Experimental results

- Te (hexagonal, direct, 4 K): band gap (experimental) 0.3 eV
- CdS (P63mc, wurtzite, direct): band gap (experimental) 2.5 eV
- ZnSe (0 K): band gap (experimental) 2.8 eV
- SbSeI: band gap (experimental) 1.7 eV
- Ag6HgGeSe6 (polycrystal, γ, orthorhombic): band gap (experimental) 0.9 eV
- Sr3Sc2O5Cu2S2 (undoped): band gap (experimental) 3.1 eV
- LiGaSe2: band gap (experimental) 3.6 eV
- SiC (P63mc, 2H, indirect, approximate, 298 K): band gap (experimental) 3.3 eV
- CdSe (bulk): band gap (experimental) 1.7 eV
- Ga0.40In0.60P0.15As0.85 (F-43m, zincblende, direct, 300 K): band gap (experimental) 0.8 eV
- InPO4: band gap (experimental) 4.5 eV
- InP (cubic, 293 K): band gap (experimental) 1.3 eV
- GaN (P63mc, wurtzite, direct, 300 K): band gap (experimental) 3.4 eV
- CdGeAs2 (I-42d, chalcopyrite): band gap (experimental) 0.6 eV
- GaSb (cubic (Td), direct): band gap (experimental) 0.8 eV
- In0.06Ga0.94As (direct, strain relieved, Varshni fit extrapolated to 0 K, photoreflectance, 0 K): band gap (experimental) 1.4 eV
- Cu2CdSiS4 (Pmn21, wurtz-stannite, indirect, 300 K): band gap (experimental) 2.5 eV
- InN (P63mc, wurtzite, 0 K): band gap (experimental) 0.7 eV
- Cu1.8S (film, digenite): band gap (experimental) 1.8 eV
- YScO3 (amorphous, film): band gap (experimental) 6.0 eV
- CuInSe2 (direct, approximate value): band gap (experimental) 1.0 eV
- CuSbS2 (film, p-type): band gap (experimental) 1.5 eV
- AgBr (Fm-3m, NaCl-type, indirect, optical absorption): band gap (experimental) 2.7 eV
- Li3Sb (hexagonal, n-type photocathode): band gap (experimental) 1.0 eV
- Cu2O (direct, dipole-forbidden, yellow exciton series limit): band gap (experimental) 2.2 eV
- PbTe (constant at and below about 10 K, p-n junction photovoltaic spectrum, 10 K): band gap (experimental) 0.2 eV
- Mg2Sn (Fm-3m, fluorite, value for 0 K, 0 K): band gap (experimental) 0.4 eV
- BN (hexagonal, approximate value): band gap (experimental) 5.9 eV
- CuGaSe2 (chalcopyrite): band gap (experimental) 1.7 eV
- Ag2O (p-type): band gap (experimental) 1.5 eV
- TiO2 (film, polycrystalline, chemical bath deposited, 2.5 M precursors): band gap (experimental) 3.3 eV
- Si (indirect, near 0 K, 0 K): band gap (experimental) 1.2 eV